[measured] MnSO4(H2O)5 (at 589 nm, triclinic, greatest principal value): refractive index = 1.514
[measured] NaCl (Fm-3m, at 600 nm, rock salt, read from a plotted curve): refractive index = 1.542
[measured] Zn5CaFe2(AsO4)6(H2O)14 (at 589 nm, fahleite, middle principal value): refractive index = 1.631
[measured] (NH4)0.635K0.365Al(SO4)2(H2O)12 (at 431 nm): refractive index = 1.4685
[measured] NH4Cl (solid, visible region): refractive index = 1.64
[measured] Na2SiO3 (at 589 nm, orthorhombic, middle principal value): refractive index = 1.5
[measured] ZnS (at 450 nm, uniaxial crystal, in the basal plane): refractive index = 2.473
[measured] Si3N4 (crystalline): refractive index = 2.1